Experimental results

[lab-measured] Ba (averaged over plasmon momenta, slightly above long-wavelength limit): bulk plasmon energy = 6.5 eV
[lab-measured] CoO (approximate, 1200 eV primary energy): bulk plasmon energy = 22 eV
[lab-measured] TiTe2 (pi plasmon only, q perpendicular to c, in the basal plane): bulk plasmon energy = 6.9 eV
[lab-measured] InSb: bulk plasmon energy = 13.3 eV